Q: What cohesive energy has been measured for W (enthalpy of atomization from standard state, 298 K)?
A: 860 kJ/mol.

Q: What cohesive energy has been measured for Ag (fcc)?
A: 284 kJ/mol.

Q: What cohesive energy has been measured for Cr (atomization energy)?
A: 397 kJ/mol.

Task: give the experimental result for Cs (Im-3m, bcc, sublimation enthalpy).
Answer: cohesive energy 78 kJ/mol

Q: What cohesive energy has been measured for Cu (enthalpy of sublimation to gaseous atoms)?
A: 340 kJ/mol.

Q: What cohesive energy has been measured for Rb (standard enthalpy of atomisation)?
A: 81 kJ/mol.

Task: give the experimental result for Ni (standard enthalpy of atomization, 298 K).
Answer: cohesive energy 431 kJ/mol

Q: What cohesive energy has been measured for Zn (standard atomization enthalpy)?
A: 130 kJ/mol.

Q: What cohesive energy has been measured for Ir (enthalpy of atomization at 298 K, 298 K)?
A: 665 kJ/mol.

Q: What cohesive energy has been measured for InAs (F-43m, zincblende, atomization enthalpy from thermochemical data, 298 K)?
A: 600 kJ/mol.

Task: give the experimental result for Na (heat of sublimation at 25 C, 298 K).
Answer: cohesive energy 109 kJ/mol

Q: What cohesive energy has been measured for Ta (standard enthalpy of atomisation)?
A: 781 kJ/mol.

Q: What cohesive energy has been measured for Na (sublimation enthalpy)?
A: 107 kJ/mol.

Q: What cohesive energy has been measured for Pd (enthalpy of atomization at 298 K, 298 K)?
A: 381 kJ/mol.

Task: give the experimental result for Pr (atomisation enthalpy at 298 K, 298 K).
Answer: cohesive energy 356 kJ/mol

Task: give the experimental result for Gd (0 K).
Answer: cohesive energy 399 kJ/mol

Task: give the experimental result for Sc (standard atomisation enthalpy).
Answer: cohesive energy 378 kJ/mol

Task: give the experimental result for Os (P63/mmc, hcp, enthalpy of formation of gaseous atoms at 298 K, 298 K).
Answer: cohesive energy 791 kJ/mol

Task: give the experimental result for Na (enthalpy of sublimation).
Answer: cohesive energy 110 kJ/mol

Task: give the experimental result for Cd (P63/mmc, hcp, sublimation enthalpy at 298 K, 298 K).
Answer: cohesive energy 112 kJ/mol

Task: give the experimental result for S (sublimation enthalpy to atoms at 298 K, 298 K).
Answer: cohesive energy 277 kJ/mol

Q: What cohesive energy has been measured for Re (sublimation enthalpy to atoms at 298 K, 298 K)?
A: 774 kJ/mol.

Q: What cohesive energy has been measured for K (Im-3m, bcc, standard enthalpy of atomization, 298 K)?
A: 90 kJ/mol.

Q: What cohesive energy has been measured for NaCl (not a direct heat of vaporisation)?
A: 640 kJ/mol.

Task: give the experimental result for Os (P63/mmc, hcp, enthalpy of formation of the gas at 298 K, 298 K).
Answer: cohesive energy 791 kJ/mol

Q: What cohesive energy has been measured for Co (298 K)?
A: 425 kJ/mol.

Q: What cohesive energy has been measured for K (enthalpy of atomisation)?
A: 89 kJ/mol.

Task: give the experimental result for Te (trigonal, atomisation enthalpy at 298 K, 298 K).
Answer: cohesive energy 195 kJ/mol

Q: What cohesive energy has been measured for FeCl3 (298 K)?
A: 1180 kJ/mol.

Task: give the experimental result for B (enthalpy of atomisation at 298 K, 298 K).
Answer: cohesive energy 576 kJ/mol

Task: give the experimental result for Sc (standard enthalpy of atomisation).
Answer: cohesive energy 376 kJ/mol

Task: give the experimental result for Rb (Im-3m, bcc, standard enthalpy of atomisation).
Answer: cohesive energy 82 kJ/mol